| formula | electron mass [m_e], experimental |
|---|---|
| Ge (290 K) | 0.17 |
| InAs (cubic) | 0.023 |